Measured properties

In the laboratory, V shows a Debye temperature of 382 K.
In the laboratory, NaBr (Fm-3m, rock salt, Hill average of room-temperature elastic constants, elastic, 300 K) shows a Debye temperature of 211.6 K.
According to lab measurements, V2C (calorimetric) has a Debye temperature of 490 K.
In the laboratory, MgO (measured at about half the Debye temperature) shows a Debye temperature of 946 K.
In the laboratory, Th (low-temperature limit, calorimetric) shows a Debye temperature of 170 K.
In the laboratory, Cu (from specific heat at half the Dulong-Petit value, calorimetric) shows a Debye temperature of 315 K.
According to lab measurements, KBr (Fm-3m) has a Debye temperature of 174 K.
According to lab measurements, Ni has a Debye temperature of 441 K.